By experiment, one obtains for AlPO4 (at 1600 nm, in the basal plane, 298 K) a refractive index of 1.5088.